Experimental results

Q: What formation enthalpy has been measured for PbCl2 (cotunnite, 298 K)?
A: -360.7 kJ/mol.

Task: give the experimental result for PbCrO4 (298 K).
Answer: formation enthalpy -910 kJ/mol

Task: give the experimental result for Ca2Fe5Si8O22(OH)2 (ferrotremolite, 298 K).
Answer: formation enthalpy -10527 kJ/mol

Task: give the experimental result for SiO2 (stishovite, 298 K).
Answer: formation enthalpy -861.3 kJ/mol

Q: What formation enthalpy has been measured for Pb(OH)2 (orthorhombic, 298 K)?
A: -514.6 kJ/mol.

Task: give the experimental result for CuTlS2 (298 K).
Answer: formation enthalpy -98.6 kJ/mol

Q: What formation enthalpy has been measured for Ce2O3 (trigonal)?
A: -1801 kJ/mol.

Q: What formation enthalpy has been measured for MnAs (kaneite, 298.15 K)?
A: -57.3 kJ/mol.

Task: give the experimental result for GaI3 (orthorhombic).
Answer: formation enthalpy -220 kJ/mol

Task: give the experimental result for Nd2Se3.
Answer: formation enthalpy -941.4 kJ/mol

Task: give the experimental result for SnS (herzenbergite, 298 K).
Answer: formation enthalpy -106.5 kJ/mol

Q: What formation enthalpy has been measured for VO2 (298 K)?
A: -714.1 kJ/mol.